Eu2O3 (Mn2O3 type, mean M-O distance, six-coordinate metal, for Eu-O) was studied experimentally, and its bond length equals 2.3 Å.

CuF2(H2O)2 (C2/m, for Cu-O, 298 K) was studied experimentally, and its bond length equals 1.9 Å.

ZnF2(Pb5(CrO4)3SiO4)2 (P-1, hemihedrite, Cr(2)-O(6), for Cr-O) was studied experimentally, and its bond length equals 1.6 Å.

NdBa2Cu3O6.85 (Pmmm, orthorhombic, Cu(2)-O(3), in CuO2 sheet along a, for Cu-O) was studied experimentally, and its bond length equals 1.9 Å.